Reported measurements

By experiment, one obtains for Ir (fcc, 293 K) a linear thermal expansion coefficient of 6.6 10⁻⁶/K.
By experiment, one obtains for Al2O3 (sapphire, along c, 300 K) a linear thermal expansion coefficient of 5 10⁻⁶/K.
By experiment, one obtains for BN (ceramic, hot-pressed, parallel to pressing direction, 293 to 1273 K) a linear thermal expansion coefficient of 8.6 10⁻⁶/K.
By experiment, one obtains for Zn a linear thermal expansion coefficient of 29.1 10⁻⁶/K.
Measurements on LiAlO2 (298 to 773 K) yield a linear thermal expansion coefficient of 11.57 10⁻⁶/K.
By experiment, one obtains for La0.84Ba0.16MnO3 (ceramic, 1173 K) a linear thermal expansion coefficient of 10.91 10⁻⁶/K.
By experiment, one obtains for Al (293 to 673 K) a linear thermal expansion coefficient of 26.49 10⁻⁶/K.
By experiment, one obtains for YBa2Cu3O7 (orthorhombic, along b) a linear thermal expansion coefficient of 9 10⁻⁶/K.
Measurements on Th (polycrystal, 293 to 573 K) yield a linear thermal expansion coefficient of 12.1 10⁻⁶/K.
Measurements on SnTe (298 K) yield a linear thermal expansion coefficient of 21.3 10⁻⁶/K.
By experiment, one obtains for Cu (at about one third of melting point) a linear thermal expansion coefficient of 17 10⁻⁶/K.
By experiment, one obtains for MnO2 (along a, 300 to 773 K) a linear thermal expansion coefficient of 6.69 10⁻⁶/K.